Al (473 K) by measurement -> thermal conductivity 238 W/(m K)
SiO2 (quartz, in the basal plane, 298 K) by measurement -> thermal conductivity 6.9 W/(m K)
UN (775 K) by measurement -> thermal conductivity 19 W/(m K)
Ni (at STP) by measurement -> thermal conductivity 90 W/(m K)
Sm (rhombohedral, 293 K) by measurement -> thermal conductivity 13 W/(m K)
CrN by measurement -> thermal conductivity 12 W/(m K)
Bi (along c, 150 K) by measurement -> thermal conductivity 8.3 W/(m K)
NaBr (298 K) by measurement -> thermal conductivity 2.4 W/(m K)
Zn (approximate, 298 K) by measurement -> thermal conductivity 112 W/(m K)
Cu2O by measurement -> thermal conductivity 6.3 W/(m K)
KAl2(AlSi3O10)(OH)2 (muscovite, natural mineral, parallel to cleavage plane, in the basal plane) by measurement -> thermal conductivity 3.6 W/(m K)
SiC (ceramic, hot-pressed, 1273 K) by measurement -> thermal conductivity 45 W/(m K)
Fe (300 K) by measurement -> thermal conductivity 80 W/(m K)
Al (800 K) by measurement -> thermal conductivity 218 W/(m K)
BaB6 (ceramic, 293 K) by measurement -> thermal conductivity 37 W/(m K)
Ni (fcc) by measurement -> thermal conductivity 88 W/(m K)